Experimental results

| compound | unit cell, lab-measured |
|---|---|
| Pr (α, 293 K) | a = 3.669 Å |
| W2C (hexagonal) | c = 4.728 Å |
| CaCe3(CO3)4F3 (B2S (2H)) | a = 7.06 Å, c = 37.68 Å |
| MnS (wurtzite) | a = 3.984 Å, c = 6.445 Å |
| Ni3Al (Pm-3m, L12) | a = 3.568 Å |
| MgGa2O4 (Fd-3m, spinel, mainly inverse cation distribution) | a = 8.281 Å |
| Fe0.8Rh0.2 (Pm-3m, CsCl type, annealed 12 d at 510 C) | a = 2.929 Å |
| KNbO3 (Pm-3m, cubic perovskite type (E21)) | a = 4.02 Å |
| Dy3Ni0.5SnS7 (hexagonal) | a = 9.591 Å, c = 6.192 Å |
| Ti5Si3 | a = 7.465 Å, c = 5.162 Å |
| YRh3 (P63/mmc, CeNi3 type) | a = 5.23 Å |
| Al2S3 (α, hexagonal) | a = 6.423 Å, c = 17.83 Å |
| Hg0.5Pb0.5Ba2Ca4Cu5O12 (P4/mmm, tetragonal) | a = 3.853 Å, c = 22.172 Å |
| Co2AlNb (Fm-3m, L2_1 (Heusler)) | a = 5.946 Å |
| FeSb2O4 (schafarzikite) | a = 8.61 Å, c = 5.93 Å |
| Gd4Si2O7Se3 (tetragonal) | a = 11.94 Å, c = 14.105 Å |